Mg (P63/mmc, hcp) | experimental | melting point 650 °C
FeMoO4 (monoclinic) | experimental | melting point 1120 °C
PbSO4 | experimental | melting point 1170 °C
Ca (99.01% pure, vacuum sublimed) | experimental | melting point 851 °C